{"formula": "LiBO2 (monoclinic)", "source": "measured", "melting point [K]": 1122}
{"formula": "FeS (γ (troilite at room temperature))", "source": "measured", "melting point [K]": 1468}
{"formula": "Gd", "source": "measured", "melting point [K]": 1598}
{"formula": "AgNO3 (hexagonal)", "source": "measured", "melting point [K]": 482.9}
{"formula": "GaP (F-43m, sphalerite)", "source": "measured", "melting point [K]": 1750}
{"formula": "BBr3", "source": "measured", "melting point [K]": 227.3}
{"formula": "Cu", "source": "measured", "melting point [K]": 1352}
{"formula": "AgGaTe2 (I-42d, chalcopyrite)", "source": "measured", "melting point [K]": 990}